composition	Curie temperature (experimental) [K]
Cu0.6Co0.4Fe2O4	750
BiMnO3	105
GdAl2 (in 19 kOe field)	182
CrO2	392
Fe88B12 (amorphous, metallic glass)	509
ErRh4B4 (tetragonal)	1.2
La0.55Ca0.45MnO3	234
Cd0.5Fe1.5SnS4 (Fd-3m, spinel)	153
Y2.37Gd0.6Dy0.03Fe5O12 (polycrystal, garnet)	560
HoTiO3 (perovskite)	56
La0.6Ca0.31Ce0.09MnO3	221
BaNi2Fe16O27 (W-type)	793
Tb (α)	219.5
Sr2FeMoO6 (double perovskite)	385
Nd3Co10Ni3B2	520
ZrZn2 (Fd-3m, C15 cubic Laves)	28.5
Mn3GaC (antiperovskite, paramagnetic to ferromagnetic on cooling; antiferromagnetic below about 150 K)	250
Cr5S6	303
EuS (bulk, approximate)	17
Gd0.15Co0.74Mo0.11 (film, ferrimagnetic ordering temperature, rf-sputtered)	605
Ho (to conical ferromagnetic, from antiferromagnetic phase)	20
Ga0.94Mn0.06As (film, zincblende, optimized annealed thin film, nominal Mn doping)	124
CuV0.75Cr1.25S4	46
La0.7Ca0.3Mn0.98Sn0.02O3	176